Values from experiment

[experimental] YNi4In (F-43m, MgCu4Sn type): unit cell = a = 7.034 Å
[experimental] Ru (P63/mmc, hcp (A3), 293 K): unit cell = a = 2.705 Å, c = 4.281 Å